Reported measurements

formula	thermal conductivity (measured) [W/(m K)]
Al2O3 (ceramic, 99% alumina substrate)	33
Ta (2773 K)	72
Li2ZrO3 (773 K)	0.75
CoSb3 (Im-3, skutterudite, 300 K)	5
SiC (F-43m, β, CVD material, approximate value)	200
SrF2 (250 K)	11
Sb (solid at the melting point, 904 K)	17
Y2SiO5 (C2/c, monoclinic C)	4.4
ZnS (m-ZnS grade)	27
Cu (293 K)	387
PbBi2S4 (lattice part, n-type, 710 K)	0.5
ZrB2	69.9